{"formula": "Cu50Mn25Al21Ga4 (Fm-3m, polycrystal, Heusler (Cu2MnAl type), melt-spun ribbon)", "source": "experimental", "unit cell": "a = 5.96 Å"}